formula & method & static permittivity \\
\hline
Ta2O5 (film, thin ALD film after rapid thermal annealing at 700 C) & experiment & 21 \\
ZnTe (zincblende, clamped) & experiment & 10 \\
NaCl (control plate, at 10 MHz, 293 K) & experiment & 5.9 \\
Al2O3 (film) & experiment & 11 \\
AlN (ceramic, at 1 MHz, 298 K) & experiment & 8.5 \\
Sm0.5Li0.5TiO3 (ceramic, at microwave frequency) & experiment & 52 \\
AlN (ceramic, at 1 MHz) & experiment & 8.9 \\
NaCl & experiment & 6.1 \\
TiO2 (at 100 kHz, in the basal plane, 298 K) & experiment & 86 \\
FeCO3 (R-3c, siderite, newer method, natural crystal, in the basal plane) & experiment & 7.9 \\
KBr & experiment & 4.8 \\
K0.5Bi0.5TiO3 (ceramic, tetragonal perovskite, at 100 kHz, unpoled, undoped, 94.3% dense, 298 K) & experiment & 621 \\
(Pb(Zn0.3333Nb0.6667)O3)0.92(PbTiO3)0.08 (free (constant stress), poled along pseudocubic [001], along a) & experiment & 2900 \\
Gd2O3 (Ia-3, cubic bixbyite) & experiment & 20 \\
Al2O3 (ceramic, microwave frequency) & experiment & 10 \\
C (Fd-3m, diamond, at 1-10 kHz, 300 K) & experiment & 5.7 \\
NaH3(SeO3)2 (eps11, approximate, at 200 kHz, along a, 273 K) & experiment & 75 \\
BaTiO3 (amorphous, film, rf-sputtered film) & experiment & 16 \\
C (diamond, at 1 MHz, 298 K) & experiment & 5.7 \\
KH2PO4 (tetragonal, along a, 298 K) & experiment & 42 \\
Pb(Mg0.2167Nb0.4333Ti0.35)O3 (ceramic, perovskite, poled, constant stress, along poling axis, 298 K) & experiment & 3270 \\
Ba4(La0.3Sm0.7)9.33Ti18O54 (ceramic, at 4.0 GHz) & experiment & 84 \\
SiO2 (alpha quartz, in the basal plane, 293 K) & experiment & 4.5 \\
CaF2 (fluorite, static (infinite wavelength)) & experiment & 6.9 \\